Measured properties

composition, source, Curie temperature [K]
Y2Ni7, measured, 52
"Fe65Al30B5 (Fm-3m, D0_3)", measured, 620
"LiFeTiO4 (spinel, not the sample quenched from 1000 C)", measured, 400
"Y3Fe5O12 (Ia-3d, garnet)", measured, 553